Reported measurements

Cu0.71Zn0.29 (Fm-3m, A1, adiabatic, 298 K) was studied experimentally, and its elastic constant C44 equals 71.9 GPa.

Hf (hexagonal, 293 K) was studied experimentally, and its elastic constant C44 equals 55.7 GPa.

Al was studied experimentally, and its elastic constant C44 equals 32.5 GPa.

As measured, Fe2O3 (trigonal, 298 K) is found to have an elastic constant C44 of 85.69 GPa.

SiC (α) was studied experimentally, and its elastic constant C44 equals 169 GPa.

KBr (373 K) was studied experimentally, and its elastic constant C44 equals 5.03 GPa.

As measured, KCl (isothermal, 298 K) is found to have an elastic constant C44 of 6.34 GPa.

As measured, TiB2 (hexagonal, 298 K) is found to have an elastic constant C44 of 250 GPa.